Values from experiment

compound & method & isomer shift [mm/s] \\
\hline
Fe2Br2(NO)4 (relative to sodium nitroprusside, for Fe, 80 K) & experiment & 0.67 \\
Fe3O4 (Fd-3m, film, spinel, against alpha-Fe at RT; A-site Fe3+, surface layers of 100 nm film, for Fe) & experiment & 0.26 \\
BeTe (against ZnTe source, for Te, 77 K) & experiment & -0.4 \\
BaSnO3 (relative to BaSnO3 at 295 K, for Sn, 78 K) & experiment & 0.048 \\
Re (dilute 181Ta impurity in Re, relative to Ta metal, for Ta, 298 K) & experiment & -14 \\
Fe2O3 (hematite, relative to alpha-Fe, for Fe, 297 K) & experiment & 0.39 \\
Tl (dilute 119Sn impurity in host metal, relative to alpha-Sn, for Sn, 298 K) & experiment & 1.01 \\
Fe (fcc, coherent fcc precipitates in Cu; relative to alpha-Fe, for Fe, 298 K) & experiment & -0.1 \\
CaTi0.9Fe0.1SiO5 (titanite, against Fe metal; tetrahedral Fe3+, 14% of area, for Fe, 298 K) & experiment & 0.21 \\
(Fe0.5V0.5)2O3 (relative to stainless steel, for Fe, 300 K) & experiment & 0.51 \\
Na2TeO4 (vs 125I/Cu source, taking TeO2 as +0.91, for Te, 80 K) & experiment & -1.26 \\
Mg0.914Fe0.076Al1.999O4 (Fd-3m, spinel, vs room-temperature alpha-iron; tetrahedral Fe2+, major doublet; natural, unannealed, for Fe, 295 K) & experiment & 0.89 \\
Rb2SnCl6 (relative to SnO2, for Sn) & experiment & 0.43 \\
Ag (dilute 57Fe impurity in host metal, relative to metallic iron, for Fe, 298 K) & experiment & 0.513 \\
Fe0.25TiS2 (against Fe metal, for Fe, 300 K) & experiment & 0.73 \\
Cr2Te3O9 (against Cu-matrix source at 80 K, for Te, 80 K) & experiment & 0.31 \\